Measured properties

compound & method & unit cell \\
\hline
Bi2Sr2Ca2Cu3O10 (tetragonal Bi-2223) & experiment & a = 5.39 Å, c = 37.1 Å \\
V3Ni5Ge2 (α-Mn type) & experiment & a = 8.92 Å \\
O2 (γ) & experiment & a = 6.83 Å \\
MoSe2 (hexagonal) & experiment & a = 3.3 Å, c = 12.8 Å \\
PbCO3 (aragonite) & experiment & a = 6.15 Å, b = 5.17 Å, c = 8.47 Å \\
LiAlGeO4 (Fd-3m, spinel, high-pressure high-temperature phase) & experiment & a = 7.996 Å \\
NbP (NbAs type) & experiment & a = 3.33 Å, c = 11.38 Å \\
Au0.5Pt0.5 (cF4) & experiment & a = 3.996 Å \\